GdBi (NaCl type) by measurement -> magnetic order antiferromagnetic
Fe4N (film) by measurement -> magnetic order ferromagnetic
RbFeCl3 (quasi-one-dimensional) by measurement -> magnetic order antiferromagnetic
LaMnO3 (distorted perovskite, ferromagnetic coupling along two axes, antiferromagnetic along the third) by measurement -> magnetic order antiferromagnetic
GdAl (noncollinear, metamagnetic in applied field) by measurement -> magnetic order antiferromagnetic
Fe2O3 (R-3c, haematite, below the Morin temperature; weakly ferromagnetic by spin canting above it) by measurement -> magnetic order antiferromagnetic
LaSr2Mn2O7 by measurement -> magnetic order antiferromagnetic
TbFeO3 (canted, weak net moment) by measurement -> magnetic order antiferromagnetic
HoNi0.64Ge2 (Cmcm, CeNiSi2 type) by measurement -> magnetic order antiferromagnetic
Eu(Pd0.8Au0.2)2Si2 by measurement -> magnetic order antiferromagnetic
La0.75Ba0.25Mn0.75Ti0.25O3 (cubic perovskite) by measurement -> magnetic order ferromagnetic
Ni48.8Mn29.7Ga21.5 (14M martensite) by measurement -> magnetic order ferromagnetic
Fe2P0.9As0.1 (hexagonal) by measurement -> magnetic order ferromagnetic
MnCl2 (low-temperature phase II, below 1.81 K) by measurement -> magnetic order antiferromagnetic
Ba2Mg2Fe28O46 (X-type hexaferrite) by measurement -> magnetic order ferrimagnetic
UGa3 (Pm-3m, AuCu3 type) by measurement -> magnetic order antiferromagnetic
UBi (Fm-3m, NaCl type) by measurement -> magnetic order antiferromagnetic
CuFeO2 (delafossite, collinear four-sublattice order below 11 K at zero field) by measurement -> magnetic order antiferromagnetic
Nd1.1Fe4B4 by measurement -> magnetic order ferromagnetic
NiCl2(H2O)6 by measurement -> magnetic order antiferromagnetic
Ru2MnGe by measurement -> magnetic order antiferromagnetic
CoFe2O4 (Fd-3m, spinel, approximately Néel collinear, with some spin canting) by measurement -> magnetic order ferrimagnetic
EuFe2As2 (I4/mmm, ThCr2Si2 type, A-type order of Eu sublattice, spin-density wave on Fe) by measurement -> magnetic order antiferromagnetic
FeCl2 (metamagnetic, zero field) by measurement -> magnetic order antiferromagnetic